Experimental results

formula, source, exciton binding energy [meV]
"Cu2O (n=1 ground state, includes central-cell correction)", experimental, 150
NaF (Frenkel exciton), experimental, 800
"GaAs (F-43m, zincblende)", experimental, 4.7
"ZnO (P63mc, wurtzite)", experimental, 59
AlN, experimental, 48
"ZnTe (F-43m, zincblende, 4 K)", experimental, 13
ZnTe, experimental, 12
"ZnS (P63mc, wurtzite, 4 K)", experimental, 39